Experimental results

compound, source, Debye temperature [K]
GaP, experimental, 450
"Cl2 (solid, determined at T near half the Debye temperature, calorimetric)", experimental, 115
"Hf26Nb25Ta25Zr24 (Im-3m, calorimetric)", experimental, 224
"Er (at 0 K, calorimetric)", experimental, 177
"RbI (near 0 K, from T^3 law, calorimetric)", experimental, 103
"Hg (solid, from specific heat near T = half the Debye temperature, calorimetric)", experimental, 100
Y (calorimetric), experimental, 256
"CsI (Pm-3m, CsCl structure, elastic, 298 K)", experimental, 126
Th (fcc), experimental, 164
ZnSe, experimental, 273
"Bi (for T near half the Debye temperature, calorimetric)", experimental, 120
ZnS (α (hexagonal)), experimental, 351
LiF (calorimetric), experimental, 736
K8Si46 (type-I clathrate), experimental, 577
"W (fit at T near theta/2, calorimetric)", experimental, 315
"InAs (F-43m, zinc blende)", experimental, 247
CdSe, experimental, 180
"Ba8In15.5Ge30.5 (type-I clathrate, calorimetric)", experimental, 203
"MnO (Fm-3m, rocksalt, elastic, 298 K)", experimental, 533
Sc, experimental, 304
"Y (hexagonal, determined at low temperature)", experimental, 256
"Pb (Fm-3m, fcc)", experimental, 105
"MgFeSiO4 (α (olivine), mean from high-temperature heat capacity, 350-700 K, calorimetric, 350 to 700 K)", experimental, 800
"B (fitted to heat capacity near half the Dulong-Petit value, calorimetric)", experimental, 1250
"Rb (Im-3m, bcc, 298 K)", experimental, 59
"BN (F-43m, c-BN (zincblende))", experimental, 1610
"Cu (fit where heat capacity is half the Dulong-Petit value, calorimetric)", experimental, 315
"Mo61Ru39 (P42/mnm, σ, calorimetric)", experimental, 418
"Sc (hexagonal, determined at low temperature)", experimental, 359
CeCo3B2 (calorimetric), experimental, 278
"Mg2SiO4 (elastic, 1700 K)", experimental, 668
"Rb (Im-3m, bcc, from specific heat between θ/2 and θ, calorimetric)", experimental, 61